[lab-measured] Ge12Sb2Te15 (hexagonal, 673 K): unit cell = a = 4.25 Å, c = 10.52 Å